Reported measurements

Task: give the experimental result for YNi2B2 (298 K).
Answer: monoclinic angle β 127.17 °

Task: give the experimental result for Dy2O2SO4 (powder).
Answer: monoclinic angle β 107.48 °

Q: What monoclinic angle β has been measured for Mg5(SiO4)2F2 (chondrodite, monoclinic)?
A: 109.03 °.

Q: What monoclinic angle β has been measured for Sb2(P2O7)2 (α)?
A: 90.17 °.

Task: give the experimental result for UO2Cl2(H2O) (powder).
Answer: monoclinic angle β 97.7 °

Task: give the experimental result for K3Fe(CN)6.
Answer: monoclinic angle β 107.5 °

Q: What monoclinic angle β has been measured for TaFeTe4 (α, before annealing)?
A: 110.59 °.

Q: What monoclinic angle β has been measured for AgPO3 (NaPO3 (A) type)?
A: 93.5 °.

Q: What monoclinic angle β has been measured for K4GeP4S12 (monoclinic)?
A: 100.19 °.

Q: What monoclinic angle β has been measured for CoSO4(H2O)7 (bieberite)?
A: 105 °.

Task: give the experimental result for W25O74 (α).
Answer: monoclinic angle β 98.4 °

Q: What monoclinic angle β has been measured for MgClBr(H2O)6 (MgCl2·6H2O type, monoclinic)?
A: 93.85 °.

Task: give the experimental result for Na2Nb4O11 (powder, monoclinic, Cc).
Answer: monoclinic angle β 106.18 °

Q: What monoclinic angle β has been measured for MgAl2(PO4)2(OH)2 (lazulite)?
A: 120.51 °.

Task: give the experimental result for Co3(NH3)8(OH)2(NO2)2(CN)2(ClO4)3(NaClO4)(H2O)2.
Answer: monoclinic angle β 112.3 °

Q: What monoclinic angle β has been measured for Zn2Fe3(AsO4)3(OH)4(H2O)10 (mapimite)?
A: 107.74 °.

Task: give the experimental result for Li2RhF6 (Na2SnF6 type).
Answer: monoclinic angle β 117.1 °

Q: What monoclinic angle β has been measured for CaC2O4(H2O) (whewellite, high-temperature basic structure, 328 K)?
A: 107.04 °.

Task: give the experimental result for Ni49.4Mn26.2Ga20.7Cu3.7 (polycrystal, 7M martensite, monoclinic, microwire after ordering heat treatment, composition as before treatment, 298 K).
Answer: monoclinic angle β 93.5 °

Q: What monoclinic angle β has been measured for BaTi2O5 (floating-zone grown)?
A: 103.12 °.

Q: What monoclinic angle β has been measured for CoRb4(P3O9)2(H2O)6?
A: 126.71 °.

Q: What monoclinic angle β has been measured for NaMnO2 (α, O'3)?
A: 112.9 °.

Q: What monoclinic angle β has been measured for Pb6Bi2S9 (aschamalmite)?
A: 90.94 °.

Task: give the experimental result for CoCl2(H2O)6.
Answer: monoclinic angle β 97.45 °